Laboratory data

Experiment gives Zn2(AsO4)(OH) (at 589 nm, adamite, middle principal value) a refractive index of 1.734.
Experiment gives Zn (at 1650 nm, along c) a refractive index of 1.9241.
Experiments find that CaCO3 (R-3c, at 589 nm, calcite, along c) has a refractive index of 1.49.
Experiments find that Na6Si13O29(H2O)11 (at 589 nm, α, least principal value) has a refractive index of 1.471.
Experiment gives AsS (P21/c, at 589 nm, realgar, middle principal value) a refractive index of 2.684.
Experiment gives Ca3(VO4)2 (at 589 nm, least principal value) a refractive index of 1.8682.
Experiments find that AlAsO4(H2O)2 (Pbca, at 589 nm, mansfieldite, second sample, biaxial positive, middle principal value) has a refractive index of 1.624.
Experiment gives (NH4)3HP2O7(H2O)1 (P-1, at 589 nm, triclinic, least principal value) a refractive index of 1.494.
Experiments find that Pb3(PO4)2 (at 589 nm, hexagonal, along c) has a refractive index of 1.932.
Experiment gives LiNbO3 (at 1064 nm, congruent melting composition, along c) a refractive index of 2.156.
Experiments find that GeS2 (at 589 nm, middle principal value) has a refractive index of 1.95.
Experiments find that Fe2O3 (at 589 nm, hexagonal, least principal value) has a refractive index of 2.94.
Experiments find that Nd2O3 (film, at 550 nm, listed at 533 K, probably substrate temperature) has a refractive index of 2.15.
Experiments find that Si3N4 (amorphous, film, at 488 nm) has a refractive index of 1.957.
Experiments find that V (at 886 nm) has a refractive index of 2.48.
Experiments find that Sb (at 589 nm, bulk metal) has a refractive index of 3.04.